Laboratory data

## Pt (103 K)
Experimental results
thermal conductivity: 78 W/(m K)

## Sc (from fitted correlation, 298 K)
Experimental results
thermal conductivity: 16 W/(m K)

## SnSe (total, along c, 300 K)
Experimental results
thermal conductivity: 1.9 W/(m K)

## C (monolayer, graphene, CVD-grown, on silicon nitride membrane with through holes, in the basal plane, 350 K)
Experimental results
thermal conductivity: 2500 W/(m K)

## PbTe (doped thermoelectric material, typical value over temperature range, 323 to 823 K)
Experimental results
thermal conductivity: 1.4 W/(m K)

## Sn24P19.3Br8 (298 K)
Experimental results
thermal conductivity: 1.9 W/(m K)

## UN (1003 K)
Experimental results
thermal conductivity: 21 W/(m K)

## PbTe (cubic, 250 K)
Experimental results
thermal conductivity: 2.5 W/(m K)

## TiO2 (P42/mnm, rutile, 1200 K)
Experimental results
thermal conductivity: 3.3 W/(m K)

## CsI (Pm-3m, CsCl type)
Experimental results
thermal conductivity: 1.1 W/(m K)

## HgCl (calomel, in the basal plane, 298 K)
Experimental results
thermal conductivity: 0.8 W/(m K)

## Si3N4 (ceramic, re-sintered reaction-bonded, 976 K)
Experimental results
thermal conductivity: 18 W/(m K)

## Al2O3 (ceramic, >99.9% Al2O3, density 3.97-3.99 g/cm3, 298 K)
Experimental results
thermal conductivity: 39 W/(m K)

## CdSe (hexagonal, point group 6mm, in the basal plane, 293 K)
Experimental results
thermal conductivity: 6.2 W/(m K)

## Bi2S3 (Pnma, polycrystal, lattice part, doped with 0.5 wt% SnI4, 323 K)
Experimental results
thermal conductivity: 0.78 W/(m K)

## TeO2 (paratellurite, in the basal plane)
Experimental results
thermal conductivity: 3 W/(m K)